Laboratory data

[measured] CaSO4(H2O)0.5 (α, macro form, 298 K): standard entropy = 31.2 cal/(mol K)
[measured] TlCl (298 K): standard entropy = 25.59 cal/(mol K)
[measured] V2O3 (298 K): standard entropy = 23.58 cal/(mol K)
[measured] Fe (298 K): standard entropy = 6.7 cal/(mol K)
[measured] As2Se3 (298 K): standard entropy = 46.5 cal/(mol K)
[measured] Mg2TiO4 (298 K): standard entropy = 26.13 cal/(mol K)
[measured] Fe0.947O (wustite, in equilibrium with iron, 298 K): standard entropy = 13.7 cal/(mol K)
[measured] ThOCl2 (298 K): standard entropy = 27.15 cal/(mol K)
[measured] TiB2 (298 K): standard entropy = 6.808 cal/(mol K)
[measured] NaAlSi3O8 (albite, 298 K): standard entropy = 49.51 cal/(mol K)
[measured] AgOCN (cyanate, 298 K): standard entropy = 29 cal/(mol K)
[measured] AlCl3(H2O)6 (298 K): standard entropy = 76.03 cal/(mol K)
[measured] Co (α, 298 K): standard entropy = 7.18 cal/(mol K)
[measured] ThP (298 K): standard entropy = 17 cal/(mol K)
[measured] CrCl2 (298 K): standard entropy = 27.8 cal/(mol K)
[measured] CsI (298.15 K): standard entropy = 30 cal/(mol K)